compound & method & shear modulus [GPa] \\
\hline
Co & experiment & 76.532 \\
CsI (polycrystal, cubic, polycrystalline average calculated from single-crystal elastic data, 293 K) & experiment & 7.1 \\
TiC (isotropic average) & experiment & 192.9 \\
Pd (293 K) & experiment & 48.1 \\
Cr2GeC (polycrystal) & experiment & 80 \\
CaMg(CO3)2 (dolomite, isotropic polycrystalline average) & experiment & 45 \\
Zn (cph) & experiment & 35 \\
Sn (minimum over crystal directions) & experiment & 10.3 \\
Fe (293 K) & experiment & 81.4 \\
Mg (0 K) & experiment & 20.1 \\
Sm0.75Y0.25S (Fm-3m, NaCl type, along [111]) & experiment & 55.84 \\
Si & experiment & 66.5 \\
La0.18Y1.82O3 (ceramic, cubic) & experiment & 63.6 \\
Mg2Al4Si5O18 (cordierite) & experiment & 54 \\
W (resolved along <111> on {110}, {211} or {321}, relaxed and unrelaxed equal) & experiment & 164 \\
Mg (120 K) & experiment & 18.9 \\
Be2SiO4 (phenacite, isotropic average, 298 K) & experiment & 98.9 \\
NiAl (B2, 298 K) & experiment & 71.5 \\
KBr (Fm-3m) & experiment & 7.2 \\
SiO2 (amorphous, fused silica, Corning 7957) & experiment & 31 \\
BeAl2O4 (olivine, Hill average from single-crystal constants, 298 K) & experiment & 158.58 \\
Cs & experiment & 0.65 \\
Ce (γ, 99.93% purity, 293 K) & experiment & 12.35 \\
Ag (drawn) & experiment & 29.4 \\
MgO (Fm-3m, periclase, isotropic average from single-crystal data, 298 K) & experiment & 130.8 \\
U (orthorhombic) & experiment & 73.5 \\
CsBr (Pm-3m, CsCl type, Hill average of single-crystal constants, 286 K) & experiment & 8.9 \\
Re (polycrystal, 293 K) & experiment & 176 \\
AlN (ceramic, hot pressed, 1% porosity) & experiment & 127 \\
Ag3AsS3 (R3c, proustite, isotropic average, 298 K) & experiment & 11 \\
Ag (Hill average from single-crystal moduli, 298 K) & experiment & 29.2 \\
Th & experiment & 30.99 \\